Eg(YVO4) = 3.7 eV.

Y2I2C2 has no bandgap: it is a metal.